According to lab measurements, Fe0.92O (Fm-3m, NaCl structure (B1), isothermal, hydrostatic in neon, pressure derivative fixed at 4, 298 K) has a bulk modulus of 147 GPa.
According to lab measurements, RhSb3 (Birch fit below 10 GPa, B0' fixed at 6, 298 K) has a bulk modulus of 95 GPa.
In the laboratory, Nb shows a bulk modulus of 171 GPa.
According to lab measurements, Mg9(SiO4)4(OH)2 (clinohumite, Hill average of single-crystal elastic constants) has a bulk modulus of 124.72 GPa.
In the laboratory, Be shows a bulk modulus of 106 GPa.
In the laboratory, Fe (hcp, high-pressure phase, zero-pressure value from equation-of-state fit, 298 K) shows a bulk modulus of 174 GPa.
In the laboratory, Pb (Murnaghan equation of state, 180 K) shows a bulk modulus of 43.3 GPa.
In the laboratory, Al (zero-temperature value, 0 K) shows a bulk modulus of 79.4 GPa.
According to lab measurements, Al2O3 (R-3c, corundum, isothermal, 800 K) has a bulk modulus of 237.76 GPa.
According to lab measurements, Pb0.884Cd0.116Te has a bulk modulus of 33.5 GPa.
According to lab measurements, Ni (soft temper, typical value, 293 K) has a bulk modulus of 177.3 GPa.
In the laboratory, LiCl (298 K) shows a bulk modulus of 31.6 GPa.
According to lab measurements, Mn8S2Be6Si6O24 (helvite) has a bulk modulus of 111 GPa.
In the laboratory, C (Fd-3m, diamond, from the single-crystal stiffnesses) shows a bulk modulus of 443 GPa.
In the laboratory, Ag0.9647Zn0.0353 (298 K) shows a bulk modulus of 103.2 GPa.
In the laboratory, SrTiO3 (perovskite, adiabatic) shows a bulk modulus of 174 GPa.
In the laboratory, AlN (P63mc, wurtzite, 300 K) shows a bulk modulus of 210 GPa.
In the laboratory, Cu (isothermal, converted from measured adiabatic values, 613.7 K) shows a bulk modulus of 126.3 GPa.
In the laboratory, Mg (120 K) shows a bulk modulus of 36.5 GPa.
In the laboratory, Ar (solid, measurement temperature between 1 and 300 K) shows a bulk modulus of 1.6 GPa.
In the laboratory, Cu (polycrystal, average value) shows a bulk modulus of 143 GPa.
In the laboratory, Pd shows a bulk modulus of 184.4 GPa.
According to lab measurements, MoSi2 (I4/mmm, tetragonal, sample density 5.966 g/cm3, about 95% dense, 298 K) has a bulk modulus of 188.7 GPa.